NaAlSi3O8 (albite, along normal to (001), 298 K) by measurement -> linear thermal expansion coefficient 0.7 10⁻⁶/K
SiC (F-43m, 3C, 1273 K) by measurement -> linear thermal expansion coefficient 5.1 10⁻⁶/K
SiC (ceramic, commercial seal-face grade, density 3.1 g/cm3) by measurement -> linear thermal expansion coefficient 4.3 10⁻⁶/K
TiC (Fm-3m, NaCl type, 298 to 773 K) by measurement -> linear thermal expansion coefficient 6.82 10⁻⁶/K
Sr5(PO4)3F (along c) by measurement -> linear thermal expansion coefficient 8.4 10⁻⁶/K
Fe (listed as average coefficient, 298 K) by measurement -> linear thermal expansion coefficient 12.3 10⁻⁶/K
U (Cmcm, A20, 273 to 373 K) by measurement -> linear thermal expansion coefficient 15.3 10⁻⁶/K
KBr (473 K) by measurement -> linear thermal expansion coefficient 42.8 10⁻⁶/K
Gd2O3 (ceramic, containing about 2% Tb, sintered at 1500 C, 298 to 1273 K) by measurement -> linear thermal expansion coefficient 10.5 10⁻⁶/K
Sc2(WO4)3 (mean linear coefficient, 73 to 873 K) by measurement -> linear thermal expansion coefficient -1.4 10⁻⁶/K
ZnTe (300 K) by measurement -> linear thermal expansion coefficient 8.5 10⁻⁶/K
Yb2(WO4)3 (orthorhombic, along c, 473 to 1073 K) by measurement -> linear thermal expansion coefficient -6.41 10⁻⁶/K